Task: give the experimental result for Al2PO4(OH)3(H2O)2.5 (at 589 nm, fischerite).
Answer: refractive index 1.534

Task: give the experimental result for Pb4(CO3)2SO4(OH)2 (at 589 nm, greatest principal value).
Answer: refractive index 2.01

Task: give the experimental result for SiO2 (amorphous, film, grown in oxygen).
Answer: refractive index 1.45

Task: give the experimental result for Fe2(OH)2(SO4)2(H2O)7 (P-1, at 589 nm, hohmannite, least principal value).
Answer: refractive index 1.559

Q: What refractive index has been measured for KFe(SO4)2 (at 589 nm, yavapaiite, greatest principal value)?
A: 1.698.

Task: give the experimental result for Al2O3 (R-3c, at 589 nm, corundum, average over directions).
Answer: refractive index 1.77

Q: What refractive index has been measured for RbUF5 (greatest principal value)?
A: 1.527.

Q: What refractive index has been measured for CdS (hexagonal, far infrared, constant over 100-1000 um, in the basal plane)?
A: 3.11.